CdTe (from infrared measurement, 297 K) by measurement -> static permittivity 10.6
KSr2Nb5O15 (approximate, along c, 298 K) by measurement -> static permittivity 800
LiTaO3 (R3c, congruent composition, constant stress (unclamped), in the basal plane) by measurement -> static permittivity 54
KAlSi3O8 (microcline, at 50 Hz) by measurement -> static permittivity 5.6
Pb0.97La0.03Zn0.1Nb0.2Zr0.37Ti0.33O3 (ceramic, perovskite, poled, hot-pressed and annealed, about 1.5% Pb-deficient) by measurement -> static permittivity 3457
Mg3Nd4Al44O75 (ceramic, magnetoplumbite, microwave frequency, nominal composition, minor unknown phase) by measurement -> static permittivity 15
NH4H2PO4 (tetragonal, in the basal plane, 298 K) by measurement -> static permittivity 56
BeO (ceramic, at 9368 MHz, 99.25% BeO, about 95% dense, 473 K) by measurement -> static permittivity 6.72
CdCr2Se4 (spinel, 79 K) by measurement -> static permittivity 10.27
BeO (at 10 GHz, substrate) by measurement -> static permittivity 6.6
SiO2 (amorphous, film, oxygen-implanted surface oxide, annealed at 900 C) by measurement -> static permittivity 3.82
SiO2 (piezoelectric crystal) by measurement -> static permittivity 4.5